Values from experiment

GaAs (2.3e+16 carriers per cm³, p-type, Ag-diffused, Hall) | lab-measured | hole mobility 415 cm²/(V s)
Bi2Te3 (298 K) | lab-measured | hole mobility 440 cm²/(V s)
ZnTe (film, 5.1e+18 carriers per cm³, zincblende, p-type, polycrystalline, 2 at.% Cu, annealed at 350 C, Hall, 298 K) | lab-measured | hole mobility 8.6 cm²/(V s)
Hg0.7Cd0.3Te (p-type, 77 K) | lab-measured | hole mobility 500 cm²/(V s)
Mg2Ge | lab-measured | hole mobility 100 cm²/(V s)
Ge (guide value, pure material, 300 K) | lab-measured | hole mobility 1900 cm²/(V s)
InP (near-intrinsic impurity level, 300 K) | lab-measured | hole mobility 150 cm²/(V s)
CuCrO2 (film, 1.2e+19 carriers per cm³, 298 K) | lab-measured | hole mobility 0.25 cm²/(V s)
SiC (P63mc, 6H, maximum, 300 K) | lab-measured | hole mobility 90 cm²/(V s)
PbTe (1.1e+19 carriers per cm³, p-type, carrier density from 77 K Hall coefficient, Hall, 77 K) | lab-measured | hole mobility 8040 cm²/(V s)
SiC (low doping, 298 K) | lab-measured | hole mobility 100 cm²/(V s)
C (Fd-3m, film, 6e+13 carriers per cm³, diamond, B-doped, highly oriented film, 298 K) | lab-measured | hole mobility 278 cm²/(V s)
AlSb (impurity-free, nondegenerate, Hall, 300 K) | lab-measured | hole mobility 400 cm²/(V s)
Si (film, 1e+16 carriers per cm³, p-type, 1.0 um (111) film on (111) spinel, Hall) | lab-measured | hole mobility 240 cm²/(V s)
PtSb2 (Pa-3, pyrite, p-type, Sn-doped, R_H = 13.0 cm3/As, Hall, 4.2 K) | lab-measured | hole mobility 2030 cm²/(V s)
LaCuOSe (film, Mg-doped, degenerate p-type, approximate, Hall) | lab-measured | hole mobility 4 cm²/(V s)